- HF (solid, 82 K): density (measured) 1.749 g/cm³
- Fe2C (hexagonal): density (measured) 7.16 g/cm³
- K2CrO4 (tarapacaite): density (measured) 2.73 g/cm³
- La0.97Th0.03CoO3 (rhombohedrally distorted perovskite, experimental density, calculated value is 7.35): density (measured) 7.25 g/cm³
- Mg(OH)2 (brucite, given as specific gravity): density (measured) 2.4 g/cm³
- SiO2 (silica-ZSM-48, microporous framework): density (measured) 1.997 g/cm³
- Te (tellurium, calculated from X-ray cell): density (measured) 6.225 g/cm³
- Ni (initial density of shock samples): density (measured) 8.874 g/cm³
- HgTe (F-43m, sphalerite type, X-ray density): density (measured) 8.161 g/cm³
- CrF3(H2O)3 (298 K): density (measured) 2.2 g/cm³
- UB2 (hexagonal, theoretical density): density (measured) 12.73 g/cm³
- CuInSe2 (I-42d, tetragonal): density (measured) 5.78 g/cm³
- K3ReO2(CN)4 (monoclinic, 298 K): density (measured) 2.7 g/cm³
- Al2O3 (ceramic, 99.5% alumina): density (measured) 3.97 g/cm³
- SrFe12O19: density (measured) 5.1 g/cm³
- ZrSiO4 (zircon, high zircon): density (measured) 4.7 g/cm³